compound & method & longitudinal speed of sound [m/s] \\
\hline
Pb (rolled) & experiment & 2160 \\
PbIn0.135Mg0.1333Nb0.4017Ti0.33O3 (poled along [001]C, gives c11E, along [100]) & experiment & 3850 \\
Fe3O4 (magnetite) & experiment & 7410 \\
Nd (hexagonal) & experiment & 2700 \\
K4Fe(CN)6(H2O)3 (along [010], 293 K) & experiment & 4137 \\
BN (P63mc, wurtzite, orientational average) & experiment & 16000 \\
LiNbO3 (quasi-longitudinal, along Cartesian y axis) & experiment & 6837.9 \\
ZnO (along c) & experiment & 6330 \\
CdSe (P63mc, wurtzite, piezoelectrically stiffened, thickness-extensional mode, along c) & experiment & 3860 \\
B4C (ceramic, sintered) & experiment & 14500 \\
SiC (ceramic, density 3.1 g/cm3) & experiment & 12200 \\
NaCN (Fm-3m, cubic, NaCl type (NaCN I), along [100], 473 K) & experiment & 4039 \\
LiNa5Mo9O30 (dielectric axis Z, along b) & experiment & 5235 \\
SiO2 (quartz, hypersonic, 20.4 GHz, in the basal plane) & experiment & 5860 \\
SiO2 (quartz, X cut, along a) & experiment & 5740 \\
Re (P63/mmc, hcp, 293 K) & experiment & 5360 \\
SmS (Fm-3m, polycrystal, NaCl type) & experiment & 4171 \\
CdS (along c) & experiment & 4465 \\
SiO2 (amorphous, approximate, in silica optical fiber) & experiment & 5950 \\
Be (298 K) & experiment & 12900 \\
SiO2 (amorphous, fused quartz, 298 K) & experiment & 5969 \\
Al (293 K) & experiment & 6300 \\
Ba8Ga16Ge30 (clathrate) & experiment & 4096 \\
(Pb(In0.5Nb0.5)O3)0.27(Pb(Mg0.3333Nb0.6667)O3)0.40(PbTiO3)0.33 ([001]c-poled, c11E mode, along [100]) & experiment & 3850 \\